Values from experiment

[measured] BiCoO3 (P4mm, powder, tetragonal perovskite, C-type): magnetic order = antiferromagnetic
[measured] CeOs2Al10 (Cmcm, YbFe2Al10 type): magnetic order = antiferromagnetic
[measured] Rb2CrBr4: magnetic order = antiferromagnetic
[measured] CeIr3Si2 (below second transition at 3.3 K): magnetic order = ferrimagnetic
[measured] HoMnO3 (hexagonal): magnetic order = antiferromagnetic
[measured] Nd0.5Sr0.5MnO3 (Pnma, orthorhombic perovskite, below 115 K; ferromagnetic from 115 to 263 K): magnetic order = antiferromagnetic
[measured] CoO (NaCl type): magnetic order = antiferromagnetic
[measured] HoRh2Si2 (4.2 K): magnetic order = antiferromagnetic
[measured] Ce (at low temperature): magnetic order = antiferromagnetic
[measured] CoTiO3 (rhombohedral): magnetic order = antiferromagnetic
[measured] Cr2O3 (α): magnetic order = antiferromagnetic
[measured] Na0.5CoO2 (large and small Co moments, canting likely below 24 K): magnetic order = antiferromagnetic